Measured properties

compound, source, core-level binding energy [eV]
"Cr (2p1/2, for Cr)", measured, 583.8
"DyMn0.5Fe0.5O3 (Pnma, powder, orthorhombic perovskite, 2p3/2, C 1s at 284.6 eV, for Fe)", measured, 710.8
"Am (4f5/2 main line, for Am)", measured, 463.1
"Ti (3s, for Ti)", measured, 58
"ZnF2 (3d, for Zn)", measured, 11.5
"Cr (L1 (2s), for Cr)", measured, 694.6
"Pd0.246Ag0.754 (3d5/2, for Pd)", measured, 334.8
"Mg (2p, for Mg)", measured, 49.95